{"formula": "BaO2 (I4/mmm, C11)", "source": "experimental", "unit cell": "a = 3.81 Å, c = 6.84 Å"}
{"formula": "Pa (body-centred tetragonal, 293 K)", "source": "experimental", "unit cell": "a = 3.92 Å, c = 3.24 Å"}